Laboratory data

composition & method & Seebeck coefficient [μV/K] \\
\hline
Ir (373 K) & experiment & 0.9 \\
ZnSb (5.1e+16 carriers per cm³, p-type) & experiment & 440 \\
Li (older Pb reference scale, 273 K) & experiment & 10.6 \\
Fe (1273 K) & experiment & -7 \\
PtSb2 (Pa-3, 1e+17 carriers per cm³, pyrite, Te doped, donor excess about 1e17 cm-3, compensated, 125 K) & experiment & 150 \\
Hf (orientation average, 80 K) & experiment & 0 \\
CoSb3 (1.2e+20 carriers per cm³, skutterudite, Ni-doped, n-type, 298 K) & experiment & -150 \\
Ir (473 K) & experiment & 0.3 \\
Sn (older Pb reference scale, 273 K) & experiment & -0.92 \\
W (older Pb reference scale, 300 K) & experiment & 1.1 \\
YB6 & experiment & -4.11 \\
Ag (273.1 K) & experiment & 1.42 \\
TlMnSe2 (p-type, metallic conductivity, 88 K) & experiment & 77 \\
Al (older Pb reference scale, 300 K) & experiment & -1.66 \\
NbB2 (annealed, 300 K) & experiment & -1.2 \\
GdC2 & experiment & -1.8 \\
GdC2 (I4/mmm, polycrystal, CaC2 type, 293 K) & experiment & -1.8 \\
Ba8Ga16Si30 (4.6e+20 carriers per cm³, clathrate, 100 K) & experiment & -12 \\
Fe (273 K) & experiment & 16.2 \\
Mo (700 K) & experiment & 14.94 \\
Ga0.5In0.5Sb (polycrystal, 5.7e+18 carriers per cm³, Te-doped, 300 K) & experiment & -44 \\
MoC (298 K) & experiment & -3.1 \\
YBa2Cu3O7 (approximate value, along c, 298 K) & experiment & 10 \\
Mo (100 K) & experiment & 0.1 \\